Experimental results

Researchers measured Ba(Ni0.5W0.5)O3 (ceramic, at 8.22 GHz) and found that its static permittivity is 18.

Researchers measured As2Se3 (amorphous) and found that its static permittivity is 12.

When SrTiO3 (cubic, high frequency, clamped) is measured, the static permittivity is 300.

Researchers measured Al2O3 (R-3c, ceramic, α, 99.5% pure, 3.87 g/cm3, at 1 MHz, 298 K) and found that its static permittivity is 9.7.